Laboratory data

composition & method & unit cell \\
\hline
TaFeTe4 (α, after heating to 450 °C, coexisting with β phase) & experiment & c = 14.17 Å \\
Ca3Ru2O7 (298 K) & experiment & a = 5.37 Å, b = 5.53 Å, c = 19.57 Å \\